Laboratory data

Measurements on CaMg(CO3)2 (at 589 nm, dolomite, least principal value) yield a refractive index of 1.5.
By experiment, one obtains for AgGaS2 (at 1060 nm, along c, 293 K) a refractive index of 2.4.
By experiment, one obtains for La2Si2O7 (at 589 nm, least principal value) a refractive index of 1.752.
By experiment, one obtains for KAlSi2O6 (leucite, visible light) a refractive index of 1.527.
Measurements on Pb2SO5 (at 589 nm, lanarkite, rounded) yield a refractive index of 2.
Measurements on BaTiO3 (at 633 nm, tetragonal (4mm), in the basal plane) yield a refractive index of 2.386.
Measurements on SiO2 (amorphous, at 67.01 nm, glass) yield a refractive index of 0.927.
Measurements on Mg6(OH)8Si4O10 (at 589 nm, antigorite, greatest principal value) yield a refractive index of 1.571.